{"formula": "EuO (0 K)", "source": "experimental", "saturation magnetisation [T]": 2.413}
{"formula": "Fe0.990Si0.010", "source": "experimental", "saturation magnetisation [T]": 2.14}
{"formula": "Co3Pt (hcp)", "source": "experimental", "saturation magnetisation [T]": 1.382}
{"formula": "Fe (bcc, 0 K)", "source": "experimental", "saturation magnetisation [T]": 2.12}